Reported measurements

According to lab measurements, BN (film, turbostratic, 700 nm film, 100 nm indent depth) has a nanoindentation hardness of 2 GPa. In the laboratory, Ti (polycrystal, foil as received, 1 mN load) shows a nanoindentation hardness of 4.7 GPa.